Reported measurements

When TlErTe2 (R-3m, α-NaFeO2 type) is measured, the unit cell is a = 4.43 Å, c = 24.24 Å.